Laboratory data

compound & method & density [g/cm³] \\
\hline
CsZnDyTe3 (calculated from X-ray cell, 153 K) & experiment & 5.803 \\
Pb(OH)NO3 & experiment & 5.93 \\
MnSO4(H2O)5 (triclinic) & experiment & 2.1 \\
MgCO3(H2O)5 (lansfordite, calculated from X-ray cell) & experiment & 1.7 \\
P4S5 (specific gravity at 17 C, 290 K) & experiment & 2.17 \\
NaH2PO4(H2O)2 (298 K) & experiment & 1.91 \\
LiBr & experiment & 3.46 \\
Cu4Te3 (rickardite) & experiment & 7.54 \\